Reported measurements

According to lab measurements, ZnO (film, 1.5e+18 carriers per cm³, n-type, grown at 0.1 mTorr oxygen on sapphire, Hall, 300 K) has an electron mobility of 26 cm²/(V s).

According to lab measurements, InP (film, high-purity epitaxial layer, 77 K) has an electron mobility of 44000 cm²/(V s).

According to lab measurements, ZnO (2e+12 carriers per cm³, semi-insulating, hydrothermally grown, approximate value, 298 K) has an electron mobility of 175 cm²/(V s).

In the laboratory, InSb (500 K) shows an electron mobility of 28500 cm²/(V s).

According to lab measurements, InP (film, 1.8e+20 carriers per cm³, Se-doped n-type LPE layer, Hall, 300 K) has an electron mobility of 400 cm²/(V s).

According to lab measurements, Ga0.67Al0.33As (film, MBE, Si-doped, approximate value, Hall, 100 K) has an electron mobility of 62 cm²/(V s).

According to lab measurements, Ge (highest mobility, 300 K) has an electron mobility of 3900 cm²/(V s).

In the laboratory, GaAs (approximate, 298 K) shows an electron mobility of 6500 cm²/(V s).

According to lab measurements, In2Se3 has an electron mobility of 30 cm²/(V s).

In the laboratory, CoSb3 (Im-3, skutterudite, 298 K) shows an electron mobility of 70 cm²/(V s).

In the laboratory, GaAs (4.9e+17 carriers per cm³, n-type, compensated, neutron-transmutation doped, annealed 830 C, Hall, 298 K) shows an electron mobility of 3110 cm²/(V s).

According to lab measurements, PtSb2 (Pa-3, pyrite, Hall, 300 K) has an electron mobility of 420 cm²/(V s).